Laboratory data

## BeO (P63mc, wurtzite, 1273 K)
Measured results
thermal conductivity: 20 W/(m K)

## Al2O3 (R-3c, corundum, 500 K)
Measured results
thermal conductivity: 24 W/(m K)

## LaPO4 (573 K)
Measured results
thermal conductivity: 2.5 W/(m K)

## BN (ceramic, hexagonal, hot-pressed, parallel to pressing, 973 K)
Measured results
thermal conductivity: 13 W/(m K)

## Zn4Sb3 (β, approximate, p-type, 298 K)
Measured results
thermal conductivity: 1 W/(m K)

## UO2 (200 K)
Measured results
thermal conductivity: 13 W/(m K)

## (Mg0.167Co0.167Ni0.167Cu0.167Zn0.167Sb0.167)O (Fm-3m, film, rock salt, epitaxial, tetragonally distorted, equimolar cations)
Measured results
thermal conductivity: 1.4 W/(m K)

## GaN (film, thin epilayers, dislocation density 1e8-1e9 cm-2, approximate, 298 K)
Measured results
thermal conductivity: 150 W/(m K)

## BeO (ceramic, sample density 2.8 g/cm3, 2073 K)
Measured results
thermal conductivity: 15 W/(m K)

## Pb (600 K)
Measured results
thermal conductivity: 31 W/(m K)

## CaO (ceramic, sintered, 0% porosity, 2200 K)
Measured results
thermal conductivity: 8 W/(m K)

## Ag (highest purity, 293 K)
Measured results
thermal conductivity: 419 W/(m K)

## BaSO4 (barite, along b, 298 K)
Measured results
thermal conductivity: 1.7 W/(m K)

## Au (fcc, 273 K)
Measured results
thermal conductivity: 311 W/(m K)

## LuVO4 (I41/amd, undoped, approximate literature average, along a)
Measured results
thermal conductivity: 7.5 W/(m K)

## ThO2 (sample density 9.1 g/cm3, 300 K)
Measured results
thermal conductivity: 13 W/(m K)